Laboratory data

[measured] NdFe10V2 (I4/mmm, ThMn12 type): unit cell = a = 8.569 Å, c = 4.778 Å
[measured] K2Au2GeS4 (monoclinic): unit cell = a = 7.644 Å, b = 14.775 Å, c = 8.992 Å